Y (P63/mmc, hcp, 293 K) by measurement -> unit cell a = 3.66 Å
P (orthorhombic) by measurement -> unit cell a = 3.31 Å, b = 4.38 Å, c = 10.5 Å